{"formula": "ZnSe (F-43m, zincblende, Cr2+-doped laser crystal, 293 to 443 K)", "source": "experimental", "linear thermal expansion coefficient [10⁻⁶/K]": 7.37}
{"formula": "Sm (in the basal plane, 293 K)", "source": "experimental", "linear thermal expansion coefficient [10⁻⁶/K]": 9.5}
{"formula": "Au (electrodeposit)", "source": "experimental", "linear thermal expansion coefficient [10⁻⁶/K]": 14.2}
{"formula": "Mg (polycrystal, extruded, >99.9% purity)", "source": "experimental", "linear thermal expansion coefficient [10⁻⁶/K]": 28.7}
{"formula": "HfO2 (monoclinic, 99.1% purity, 0.8% ZrO2, along a, 1073 to 1473 K)", "source": "experimental", "linear thermal expansion coefficient [10⁻⁶/K]": 10.2}
{"formula": "Cr3C2 (273 to 1073 K)", "source": "experimental", "linear thermal expansion coefficient [10⁻⁶/K]": 10.2}
{"formula": "PbS (Fm-3m, galena, 453 K)", "source": "experimental", "linear thermal expansion coefficient [10⁻⁶/K]": 20.1}
{"formula": "NaClO3 (493 K)", "source": "experimental", "linear thermal expansion coefficient [10⁻⁶/K]": 72.3}
{"formula": "LiCaAlF6 (P-31c, colquiriite, Cr3+-doped, along a)", "source": "experimental", "linear thermal expansion coefficient [10⁻⁶/K]": 22}
{"formula": "Ti (along a, 301 to 428 K)", "source": "experimental", "linear thermal expansion coefficient [10⁻⁶/K]": 9.5}
{"formula": "NiTi (austenite)", "source": "experimental", "linear thermal expansion coefficient [10⁻⁶/K]": 11}
{"formula": "BaY2F8 (along b, 300 K)", "source": "experimental", "linear thermal expansion coefficient [10⁻⁶/K]": 17.2}
{"formula": "LiCl (173 K)", "source": "experimental", "linear thermal expansion coefficient [10⁻⁶/K]": 36.4}
{"formula": "Si3N4 (ceramic, typical value)", "source": "experimental", "linear thermal expansion coefficient [10⁻⁶/K]": 3}
{"formula": "Pt (fcc, room temperature or 0-100 C mean)", "source": "experimental", "linear thermal expansion coefficient [10⁻⁶/K]": 8.99}
{"formula": "TiO2 (P42/mnm, rutile)", "source": "experimental", "linear thermal expansion coefficient [10⁻⁶/K]": 8.8}